Laboratory data

composition, source, monoclinic angle β [°]
"Li3BN2 (β, monoclinic)", experimental, 113
"Nd0.09Tm0.91NiO3 (powder, monoclinic perovskite, 295 K)", experimental, 90
Ca0.961Zr0.850Ti2.169O7 (zirconolite), experimental, 101
Se4S2N4(AsF6)2 (243 K), experimental, 98
IrAs2, experimental, 113
Na2Mn(SeO4)2(H2O)2, experimental, 106
CaSO4(H2O)0.5 (bassanite), experimental, 90
WCl4, experimental, 132
Hg4GeS6 (low-temperature monoclinic), experimental, 109
"KFeSi3O8 (Fe-sanidine, monoclinic)", experimental, 116
SmP3O9(H2O)5 (monoclinic), experimental, 106
K2Ni4(PO4)2(P2O7), experimental, 103
Cu4NiGe2S7 (monoclinic), experimental, 98
"Bi2O3 (α, monoclinic, 298 K)", experimental, 113
LiBaTiF6 (LiBaCrF6 type), experimental, 91
Ca2Mn3(PO4)3O2(H2O)3 (robertsite), experimental, 96
"CaMn2Fe3(PO4)4(OH)3(H2O)2 (keckite, P21/a setting)", experimental, 110
Y2(OH)4SO4 (powder), experimental, 100
Ce2(SO4)3(H2O)5, experimental, 120
"Li2FeSiO4 (powder, discharged phase after electrochemical cycling, cation-disordered, nominal composition)", experimental, 98
Ba(NH4)P3O9(H2O)1, experimental, 101
Al2(PO4)(VO4)(H2O)6 (metaschoderite), experimental, 79
Al6(AsO4)3(OH)9(H2O)16 (bettertonite), experimental, 94
AuSe (β), experimental, 106